Reported measurements

- Er (powder, from Curie-Weiss region at higher temperatures, for Er): effective paramagnetic moment (lab-measured) 9.5 μB
- TbB6 (for Tb, 80 to 300 K): effective paramagnetic moment (lab-measured) 9.43 μB
- Cs2ReCl6 (effective moment at 300 K, for Re, 300 K): effective paramagnetic moment (lab-measured) 3.35 μB
- Eu2O3 (for Eu, 180 to 673 K): effective paramagnetic moment (lab-measured) 3.62 μB
- GdMnB4 (Pbam, Curie-Weiss fit above 77 K, for Gd): effective paramagnetic moment (lab-measured) 7.5 μB
- La0.5Sr1.5CoO4 (powder, K2NiF4 type, Curie-Weiss fit above 600 K, for Co): effective paramagnetic moment (lab-measured) 3.51 μB
- Eu2O3 (temperature-dependent effective moment at T, not Curie-Weiss fit, for Eu, 470 K): effective paramagnetic moment (lab-measured) 3.69 μB
- CeSn3 (Curie-Weiss fit above 220 K, for Ce): effective paramagnetic moment (lab-measured) 2.65 μB
- Pr0.2Y0.8Ni2 (Fd-3m, C15 (MgCu2 type), for Pr): effective paramagnetic moment (lab-measured) 3.67 μB
- TbPd2Si2 (for Tb): effective paramagnetic moment (lab-measured) 9.8 μB
- Rb2NiO3 (for Ni): effective paramagnetic moment (lab-measured) 2 μB
- MnSb2O6 (P321, powder, stable trigonal P321, for Mn, 200 to 300 K): effective paramagnetic moment (lab-measured) 5.86 μB
- Cs2Cr(SO4)2 (for Cr, 300 K): effective paramagnetic moment (lab-measured) 4.5 μB
- MnBr2 (for Mn): effective paramagnetic moment (lab-measured) 5.84 μB
- CoSe2 (Curie-Weiss law above 300 K, for Co): effective paramagnetic moment (lab-measured) 1.72 μB
- Cs2NaYCl6 (Cf3+ dopant in diamagnetic host, for Cf, 2.2 to 14 K): effective paramagnetic moment (lab-measured) 7.36 μB
- DyAl2 (for Dy): effective paramagnetic moment (lab-measured) 11.7 μB
- CeSn3 (Pm-3m, Cu3Au type, for Ce): effective paramagnetic moment (lab-measured) 2.8 μB
- K2CrF6(BrF3)0.5 (tetragonal, for Cr, 123 to 294 K): effective paramagnetic moment (lab-measured) 3.54 μB
- U0.6Gd0.4Ga2 (P6/mmm, AlB2 type, average over U and Gd atoms): effective paramagnetic moment (lab-measured) 5 μB
- Eu2(SO4)3(H2O)8 (from room-temperature susceptibility, Curie law without Weiss constant, for Eu, 298 K): effective paramagnetic moment (lab-measured) 3.61 μB
- Cs3Ti2Cl9 (approximate, does not obey Curie-Weiss law, for Ti, 298 K): effective paramagnetic moment (lab-measured) 1.3 μB
- Na7H4Mn(IO6)3(H2O)17 (Pbcn, for Mn): effective paramagnetic moment (lab-measured) 3.84 μB
- LaMn0.03Ni0.97O3 (average per Mn or Ni atom, fit without temperature-independent susceptibility): effective paramagnetic moment (lab-measured) 1.85 μB
- NdAg2In (Fm-3m, L2_1 (Heusler), for Nd): effective paramagnetic moment (lab-measured) 3.68 μB
- (NH4)2VF4(H2O)2 (Curie-Weiss, for V): effective paramagnetic moment (lab-measured) 3.84 μB
- TbBe13 (fit above 14 K, for Tb): effective paramagnetic moment (lab-measured) 9.7 μB
- Y3Fe5O12 (amorphous, flash evaporated, for Fe): effective paramagnetic moment (lab-measured) 2.9 μB
- PuP (NaCl type, for Pu): effective paramagnetic moment (lab-measured) 1.1 μB
- Dy3Al2 (polycrystal, for Dy): effective paramagnetic moment (lab-measured) 11.2 μB
- DyPd2Si2 (for Dy): effective paramagnetic moment (lab-measured) 9.93 μB
- Na2NpO4 (α, for Np, 200 to 300 K): effective paramagnetic moment (lab-measured) 0.48 μB